Experimental results

formula	refractive index (experimental)
Ca6Mn2(SO4)2(CO3)2(OH)12(H2O)24 (at 589 nm, jouravskite, in the basal plane)	1.6
CaCO3 (R-3c, at 589 nm, calcite, natural, early and late ore-stage, in the basal plane)	1.7